Reported measurements

formula & method & melting point [K] \\
\hline
BaFe12O19 (M-type) & experiment & 1610 \\
CsI (cubic) & experiment & 898 \\
BaCd(PO3)4 (P21/c, congruent) & experiment & 1090 \\
Na (Im-3m, bcc) & experiment & 371 \\